[measured] Tl2Ba2Ca2Cu3O10 (slight oxygen excess): superconducting temperature = 125 K
[measured] HgBa2CuO4 (optimally doped with excess oxygen): superconducting temperature = 97 K
[measured] NbN: superconducting temperature = 15 K
[measured] Bi3Rh (orthorhombic, like NiB3): superconducting temperature = 3.2 K
[measured] Sr4C60 (body-centred orthorhombic): superconducting temperature = 4.4 K
[measured] Mo0.025Ru0.975: superconducting temperature = 0.59 K
[measured] Ta0.983O0.017 (Im-3m, A2): superconducting temperature = 3.8 K
[measured] Nb6C5 (NbC0.83 with ordered carbon vacancies): superconducting temperature = 8.3 K
[measured] MgB2 (film, onset, zero field, thick film on YSZ heat treated at 900 C, zero resistance at 32.7 K): superconducting temperature = 38 K
[measured] In0.11WO3 (hexagonal): superconducting temperature = 2.8 K
[measured] Hf21.0Mo19.8Nb20.0Ti19.1Zr20.1 (Im-3m, bcc): superconducting temperature = 4.1 K
[measured] ZrP1.54S0.46 (P4/nmm, PbFCl type): superconducting temperature = 3.5 K
[measured] Re3Zr (I-43m, A12): superconducting temperature = 7.4 K
[measured] TaSe3 (approximate value): superconducting temperature = 2 K
[measured] (Li0.84Fe0.16)OHFe0.98Se (onset): superconducting temperature = 41 K
[measured] YBa2Cu3O6.40 (midpoint, Cu-O chains ordered by room-temperature anneal, p = 0.069 per CuO2): superconducting temperature = 30 K
[measured] CeCu2Si2 (approximate, sample dependent): superconducting temperature = 0.5 K
[measured] Ba2LuCu3O7: superconducting temperature = 90 K
[measured] Rb2CsC60: superconducting temperature = 30 K
[measured] Ti0.7Nb0.3 (nominal composition): superconducting temperature = 7.3 K
[measured] Al0.85Ge0.15Nb2.85Ta0.15 (highest measured value): superconducting temperature = 20 K
[measured] HgBa2CaCu2O6 (Hg-1212): superconducting temperature = 122 K
[measured] Ti0.63Nb0.37 (cold-worked >97% monofilament): superconducting temperature = 9.2 K
[measured] Sm1.2Mo6S8 (upper end (onset) of transition range, zero pressure): superconducting temperature = 3 K